Experimental results

Experiment gives CuGaS2 (4e+17 carriers per cm³, p-type, annealed under maximum S or Se pressure) a hole mobility of 15 cm²/(V s).

Experiment gives Cu2S (α, orthorhombic) a hole mobility of 5 cm²/(V s).

Experiments find that CuGaTe2 has a hole mobility of 60 cm²/(V s).

Experiments find that Si (high purity, Hall, 300 K) has a hole mobility of 370 cm²/(V s).

Experiment gives SnS (film, 4.1e+15 carriers per cm³, orthorhombic, p-type, polycrystalline film, Hall) a hole mobility of 62.3 cm²/(V s).

Experiments find that ZnO (film, 2e+19 carriers per cm³, p-type, In-N co-doped, spray pyrolysis) has a hole mobility of 3 cm²/(V s).

Experiment gives Ge (low field, 300 K) a hole mobility of 1800 cm²/(V s).

Experiment gives Ge (impurity concentration 1e14 cm-3, 300 K) a hole mobility of 1900 cm²/(V s).

Experiments find that SrCu2O2 (6.1e+17 carriers per cm³, tetragonal, K-doped at Sr site, p-type, 300 K) has a hole mobility of 0.46 cm²/(V s).

Experiments find that ZnO (film, 9.6e+18 carriers per cm³, p-type, Sb-doped, MBE on n-Si (100)) has a hole mobility of 16 cm²/(V s).

Experiments find that Ge (lattice scattering range, 298 K) has a hole mobility of 1700 cm²/(V s).

Experiment gives ZnSe (film, 2.2e+17 carriers per cm³, p-type, N-doped, Hall, 293 K) a hole mobility of 35.6 cm²/(V s).

Experiment gives GaN (film, 7e+17 carriers per cm³, p-type, Mg-doped, Ni-assisted anneal at 600 C) a hole mobility of 2.4 cm²/(V s).

Experiment gives SiC (P63mc, α, hexagonal, polytype uncertain) a hole mobility of 70 cm²/(V s).

Experiment gives CdTe (cubic, 300 K) a hole mobility of 95 cm²/(V s).

Experiments find that CuCrO2 (film, p-type spray-pyrolysed film, 345 C) has a hole mobility of 0.0064 cm²/(V s).

Experiment gives SiC (P63mc, 4H) a hole mobility of 140 cm²/(V s).

Experiments find that GaN (film, wurtzite, p-type, Mg-doped, typical approximate value at hole densities in the lower 10^17 cm-3, 298 K) has a hole mobility of 10 cm²/(V s).

Experiments find that GaN (film, 4e+17 carriers per cm³, p-type, Mg-doped, MBE with ammonia and nitrogen plasma, 298 K) has a hole mobility of 10 cm²/(V s).

Experiment gives S (Fddd, α) a hole mobility of 10 cm²/(V s).

Experiment gives Cu2S (β, hexagonal chalcocite, Cu excess, 473 K) a hole mobility of 0.29 cm²/(V s).

Experiments find that Si (1e+16 carriers per cm³, minority carriers, n-type Czochralski, dopant-compensated; carrier density is of electrons) has a hole mobility of 237 cm²/(V s).

Experiment gives Ge (diamond, approximate, Hall, 300 K) a hole mobility of 2400 cm²/(V s).

Experiment gives Cu4SnS4 (Hall, 300 K) a hole mobility of 3 cm²/(V s).

Experiments find that ZnTe (F-43m, sphalerite, 298 K) has a hole mobility of 100 cm²/(V s).

Experiments find that GaN (5e+13 carriers per cm³, β, p-type, Hall, 300 K) has a hole mobility of 350 cm²/(V s).

Experiment gives SiC (P63mc, 4H, light doping, 1e14 cm-3, along c, 298 K) a hole mobility of 115 cm²/(V s).

Experiment gives Si (Fd-3m, diamond, 77 K) a hole mobility of 6000 cm²/(V s).

Experiment gives C (purest material, drift, 300 K) a hole mobility of 2100 cm²/(V s).

Experiments find that Si (film, 1e+16 carriers per cm³, p-type, 1.0 um (100) film on (1-102) sapphire, Hall) has a hole mobility of 120 cm²/(V s).

Experiments find that PbSe (halite, 298 K) has a hole mobility of 1500 cm²/(V s).

Experiment gives Si (very lightly doped limit, 300 K) a hole mobility of 450 cm²/(V s).